In the laboratory, TmOI (P4/nmm, powder, PbFCl type, for Tm-O) shows a bond length of 2.26 Å.
In the laboratory, NaBaPO4 (P-3m1, glaserite type, for Na-O) shows a bond length of 2.344 Å.
According to lab measurements, LiHf2(PO4)3 (rhombohedral NASICON, mean Li-O distance, disordered Li site, for Li-O) has a bond length of 2.27 Å.
In the laboratory, S (P2, fibrous sulfur S_psi, monoclinic, for S-S) shows a bond length of 2.066 Å.
According to lab measurements, Na10Be4Si4O17 (P-43m, Si-O(2), one per tetrahedron, for Si-O) has a bond length of 1.592 Å.
According to lab measurements, Cr1.040Fe1.960O4 (Fd-3m, powder, spinel, mean over mixed cations on octahedral B site, for B-O, 298 K) has a bond length of 2.057 Å.
According to lab measurements, Fe3Al2Si3O12 (Ia-3d, almandine garnet, shorter of two distances, 8-fold site, for Fe-O) has a bond length of 2.22 Å.
According to lab measurements, Ni (Fm-3m, fcc, for Ni-Ni, 298 K) has a bond length of 2.492 Å.
According to lab measurements, Mn3Si2Te6 (P-31c, for Si-Si) has a bond length of 2.324 Å.
In the laboratory, GeO2 (P42/mnm, rutile, mean of Ge-O distances, for Ge-O) shows a bond length of 1.88 Å.
In the laboratory, B (α-tetragonal (tetragonal I), single B atom to icosahedron B, for B-B) shows a bond length of 1.6 Å.
According to lab measurements, Zr (Im-3m, β (A2, cI2), for Zr-Zr, 1135 K) has a bond length of 3.125 Å.
According to lab measurements, BaAg (Pnma, FeB type, for Ag-Ag) has a bond length of 3.09 Å.
In the laboratory, Ho (P63/mmc, hcp, for Ho-Ho, 293 K) shows a bond length of 3.487 Å.